Rb2Cd2(SO4)3 (langbeinite type) | experimental | ferroelectric Curie temperature 129 K
HoMnO3 (polycrystal, orthorhombic perovskite) | experimental | ferroelectric Curie temperature 26 K
BaTiO3 (approximate, cubic to tetragonal) | experimental | ferroelectric Curie temperature 390 K
LiTaO3 | experimental | ferroelectric Curie temperature 891 K
Li2Ge7O15 | experimental | ferroelectric Curie temperature 284 K
TlGaSe2 (incommensurate to commensurate ferroelectric transition) | experimental | ferroelectric Curie temperature 107 K
Pb5Nb10O30 (ceramic, tungsten bronze) | experimental | ferroelectric Curie temperature 843 K